compound & method & refractive index \\
\hline
La(NO3)3(H2O)6 (P-1, at 589 nm, triclinic, least principal value) & experiment & 1.5 \\
MgCO3 (at 589 nm, trigonal, along c, 293 K) & experiment & 1.5 \\
B (R-3m, at 500 nm, β-rhombohedral) & experiment & 3.3 \\
Na2Ca(SO4)2 (at 589 nm, glauberite, greatest principal value) & experiment & 1.5 \\